Experimental results

compound, source, surface energy [J/m²]
BaF2 (solid-vapour), measured, 0.28
"MgO ((001) face, extrapolated to 0 K, 0 K)", measured, 1.1
"NaCl ((100) face, in liquid nitrogen, 77 K)", measured, 0.3
"KCl ((100) face, in air, 298 K)", measured, 0.11
GaP ((110) face), measured, 1.9